Experimental results

Y (in the basal plane, 150 K) by measurement -> Seebeck coefficient -3.1 μV/K
CdSb (3.6e+17 carriers per cm³, Cu-doped, p-type, 298 K) by measurement -> Seebeck coefficient 500 μV/K
TiSe2 (P-3m1, 1e+20 carriers per cm³, C6, p-type semimetal, in the basal plane, 298 K) by measurement -> Seebeck coefficient 20 μV/K
V (373 K) by measurement -> Seebeck coefficient 0.7 μV/K
Ag (873.1 K) by measurement -> Seebeck coefficient 6.4 μV/K
Yb (500 K) by measurement -> Seebeck coefficient 20 μV/K
GaN (film, 6e+18 carriers per cm³, n-type, Si-doped, in the basal plane, 300 K) by measurement -> Seebeck coefficient -99 μV/K
Ce3Pd20Si6 (Fm-3m, approximate, somewhat above 20 K) by measurement -> Seebeck coefficient 45 μV/K
Lu (500 K) by measurement -> Seebeck coefficient -2.6 μV/K
Ni by measurement -> Seebeck coefficient -18 μV/K
Ir by measurement -> Seebeck coefficient 0.8 μV/K
CuInSe2 (1.4e+16 carriers per cm³, p-type, approximate value) by measurement -> Seebeck coefficient 200 μV/K
Al65Cu20Co15 (decagonal quasicrystal, in quasiperiodic plane, in the basal plane, 298 K) by measurement -> Seebeck coefficient -2 μV/K
PbSe (polycrystal, 9.7e+18 carriers per cm³, face-centred cubic, n-type, 300 K) by measurement -> Seebeck coefficient -174 μV/K
Pt (293 K) by measurement -> Seebeck coefficient -4.7 μV/K
Mn5Si3 by measurement -> Seebeck coefficient 14 μV/K